Experimental results

## (NH4)2FeCl5(H2O) (smaller of two fitted fields, for Fe, 4.2 K)
Measured results
hyperfine field: 418 kOe